composition	bond length (experimental) [Å]
PuNi5 (CaZn5 type, Ni-rich, for Pu-Ni)	2.81
Cs2Pt(CN)4(FHF)0.39 (Pt-Pt spacing along stacked-anion chain, for Pt-Pt)	2.83
NiAs2 (Pbca, α, for As-As)	2.46
Mg5.53Fe1.47Si8O22(OH)2 (Pnma, anthophyllite, mean over T1B tetrahedron, for Si-O)	1.622